VB2 (298 K) | measured | Seebeck coefficient -5.8 μV/K
Rb (223 K) | measured | Seebeck coefficient -8.2 μV/K